When H3PO4 (relative to white phosphorus) is measured, the formation enthalpy is -306.2 kcal/mol. Researchers measured V3O5 (298 K) and found that its formation enthalpy is -465 kcal/mol. Researchers measured Nb1.136S2 (298 K) and found that its formation enthalpy is -92.8 kcal/mol. When Ag2O2 (298 K) is measured, the formation enthalpy is -5.8 kcal/mol. Researchers measured CoCO3 (sphaerocobaltite, 298 K) and found that its formation enthalpy is -170.8 kcal/mol. When Zn(OH)2 (ε (rhombic), 298 K) is measured, the formation enthalpy is -153.5 kcal/mol. Researchers measured PtI4 (298 K) and found that its formation enthalpy is -18 kcal/mol. Researchers measured CoSO4 (298 K) and found that its formation enthalpy is -212 kcal/mol. When Na4SiO4 (298 K) is measured, the formation enthalpy is -503.5 kcal/mol. When Mo5Si3 (298 K) is measured, the formation enthalpy is -74 kcal/mol. When Eu(NO3)3(H2O)6 (298 K) is measured, the formation enthalpy is -706.9 kcal/mol. Researchers measured Zr2Si (I4/mcm, CuAl2 type, 298 K) and found that its formation enthalpy is -50 kcal/mol.